Measured properties

formula	refractive index (lab-measured)
ZnS (F-43m, zincblende)	2.3
K2Pt(NO2)4Cl2 (isomer with Cl trans to NO2, middle principal value)	1.756
Ca2Mn(AsO4)2(H2O)2 (at 589 nm, brandtite, single value)	1.711
BaCO3 (at 589.6 nm, witherite (γ), middle principal value)	1.676
Cu0.48Ni0.52 (at 589.3 nm, composition converted from 50 vol% Ni)	2.33
K2S2O6 (at 3390 nm, in the basal plane, 298 K)	1.43
VSi2 (P6222, at 1549.8 nm, C40, in the basal plane)	4.144
Mg7Si8O22(OH)2 (Pnma, at 589 nm, anthophyllite, least principal value)	1.587